Experimental results

compound & method & linear thermal expansion coefficient [10⁻⁶/K] \\
\hline
Ta2N (bulk material, 293 to 1273 K) & experiment & 5.2 \\
Se (hexagonal, average over crystal axes, 478 K) & experiment & 45 \\
Al4.5Si1.5O9.75 (mullite, along a, 573 to 1273 K) & experiment & 4.1 \\
Ca6Th4(SiO4)6O2 (along c, 873 K) & experiment & 9.3 \\
GaN (wurtzite, along c) & experiment & 3.2 \\
MgO (Fm-3m, rocksalt, 298 K) & experiment & 10 \\
Sc (in the basal plane, 100 K) & experiment & 7.2 \\
KCl (12 K) & experiment & 0.1 \\
SiO2 (amorphous, film, deposited from TEOS) & experiment & 0.5 \\
U (alpha, along b, 273 to 473 K) & experiment & -0.6 \\
SiO2 (quartz, along c, 14 K) & experiment & 0.018 \\
Os (polycrystal, 423 K) & experiment & 5 \\
NbC0.884 (fcc, 298 to 1773 K) & experiment & 8.1 \\
Y4Al2O9 (303 to 1273 K) & experiment & 7.4 \\
Fe (Im-3m, polycrystal, bcc, high-purity vacuum-melted iron, 533 to 1089 K) & experiment & 16 \\
HoB12 (293 to 623 K) & experiment & 3 \\
Ni75Al19Nb6 (293 to 1273 K) & experiment & 15 \\
Mo0.66Re0.34 (50 wt% Re, well-annealed, provisional values, 1400 K) & experiment & 8 \\
KCl (300 K) & experiment & 37 \\
GdIn3 (400 K) & experiment & 19 \\
TaB2 (1273 to 2273 K) & experiment & 8.8 \\
Ca0.8Mg1.2Si2O6 (clinopyroxene, mean from room temperature, along a) & experiment & 8.5 \\
Cr3C2 (orthorhombic) & experiment & 10 \\
Si (300 K) & experiment & 2.6 \\
BN (hexagonal, CVD material, along a, 293 K) & experiment & -2.9 \\
ZrScW2PO12 (orthorhombic, along a, 303 to 873 K) & experiment & -3.8 \\
InAs (F-43m, zincblende, 300 K) & experiment & 5 \\
ZrC (mean from room temperature to an upper limit between 540 and 980 C) & experiment & 7 \\
TiO2 (tetragonal, along a) & experiment & 7.9 \\
VC0.88 (298 K) & experiment & 7.2 \\
Cr2O3 (hexagonal, 298 to 1373 K) & experiment & 9 \\
SiC (6H, along a, 298 K) & experiment & 2.9 \\